Experimental results

[measured] Pd9Te4 (P21/c, at 420 nm, telluropalladinite, polished section): reflectance = 45 %
[measured] SiC (at 8000 nm, polished surface): reflectance = 12 %
[measured] Os (at 600 nm, electropolished): reflectance = 53 %
[measured] Ni (at 1000 nm, polished metal): reflectance = 74 %
[measured] Rh (at 600 nm): reflectance = 77 %
[measured] FeS2 (at 546 nm, pyrite, natural mineral): reflectance = 54 %
[measured] Cu (at 124 nm): reflectance = 14 %
[measured] Mo (polycrystal, at 10600 nm, polished bulk, relative to Au mirror): reflectance = 98 %
[measured] LiNbO3 (at 350 nm, mainly polished surfaces, 298 K): reflectance = 18 %
[measured] Cu5FeS4 (Pbca, at 540 nm, bornite): reflectance = 21 %
[measured] Au (at 619.9 nm, electropolished): reflectance = 95 %
[measured] Hg3(CO3)(OH)(H2O)2 (Pbca, at 470 nm, peterbaylissite, R2, higher of two polarised values, in air): reflectance = 12 %
[measured] Cu (film, at 220 nm, normal incidence, mirror coating): reflectance = 40 %
[measured] Cu3SbSe4 (I-42m, at 640 nm, permingeatite, R1, polished section of natural mineral): reflectance = 25 %
[measured] Fe (at 2480 nm): reflectance = 82 %
[measured] CdS (P63mc, at 540 nm, greenockite, wurtzite type, natural mineral): reflectance = 20 %